Values from experiment

## Na7K7Be14P14O56(H2O)20 (P321, powder, beryllophosphate-H (BPH), for Na-O)
Experimental results
bond length: 2.4 Å

## CoSe (P63/mmc, NiAs type, for Co-Co)
Experimental results
bond length: 2.64 Å

## NaVS2 (for V-S)
Experimental results
bond length: 2.44 Å

## La0.7Sr0.3MnO3 (for Mn-O, 298 K)
Experimental results
bond length: 1.9451 Å

## RbTiOPO4 (mean of six bonds, Ti1 octahedron, for Ti-O)
Experimental results
bond length: 1.976 Å

## CrO2 (rutile type, other two of the six M-X bonds, for Cr-O)
Experimental results
bond length: 1.891 Å

## Mn(NSF3)4(AsF6)2 (P21/c, for Mn-F)
Experimental results
bond length: 2.193 Å

## CsH2PO4 (P21/m, III (paraelectric, monoclinic), O1-H1, ordered hydrogen bond, for O-H, 298 K)
Experimental results
bond length: 0.995 Å

## AlN (F-43m, zincblende, for Al-N)
Experimental results
bond length: 1.897 Å

## Mo6Cl12 (Cl capping cluster faces, for Mo-Cl)
Experimental results
bond length: 2.47 Å

## KCl (crystal at melting point, for K-Cl)
Experimental results
bond length: 3.26 Å

## (NH4)4P4O12 (Cmce, P(2)-O(3), terminal oxygen, for P-O)
Experimental results
bond length: 1.483 Å

## Na2Pd(CN)4(H2O)3 (ion 2, C2 site, uncorrected for thermal motion, for Pd-C)
Experimental results
bond length: 1.975 Å

## Ca3Ag8 (Ca3Ag8 type, cI44, for Ca-Ag)
Experimental results
bond length: 3.21 Å

## MnO (Fm-3m, manganosite, for Mn-O)
Experimental results
bond length: 2.223 Å

## Dy14(C2)2O2I24 (P-1, C2 dumbbell in Dy octahedron, for C-C, 293 K)
Experimental results
bond length: 1.4106 Å